Measured properties

formula	unit cell (experimental)
VP (NiAs type)	a = 3.18 Å, c = 6.22 Å
KClO4 (H0_5 type (cubic), 598 K)	a = 7.51 Å
SrPd2Sb2 (P4/nmm, polycrystal, CaBe2Ge2 type, 1.9 K superconducting phase (HSP), 298 K)	a = 4.637 Å, c = 10.668 Å
TiF3 (R-3c, VF3 type)	a = 5.426 Å, c = 13.634 Å
Cu2MnSn (Fm-3m, Cu2MnAl type, high-temperature phase)	a = 6.173 Å
BiF3 (P-43m, α, gananite)	a = 5.825 Å
CuAl2O4 (Fd-3m, spinel, quenched from 1173 K)	a = 8.079 Å
K2MnF6 (Fm-3m, cubic, K2PtCl6 type)	a = 8.28 Å
ZnCO3 (smithsonite)	a = 4.653 Å
PaAs2 (P4/nmm)	a = 3.978 Å, c = 8.154 Å
SrSiF6(H2O)2 (monoclinic)	a = 10.76 Å, b = 5.892 Å, c = 9.462 Å
HgS (cinnabar type (B9))	a = 4.16 Å, c = 9.52 Å